Experimental results

Task: give the experimental result for Na2SiO3(H2O)5.
Answer: heat of fusion 30.5 kJ/mol

Q: What heat of fusion has been measured for NaI?
A: 22.34 kJ/mol.

Task: give the experimental result for SbCl5 (hexagonal).
Answer: heat of fusion 10.04 kJ/mol

Task: give the experimental result for CaAl2Si2O8 (anorthite).
Answer: heat of fusion 123 kJ/mol